composition, source, density [g/cm³]
"Ti3O5 (monoclinic, theoretical density)", measured, 4.2
K2Ca(CO3)2 (fairchildite), measured, 2.5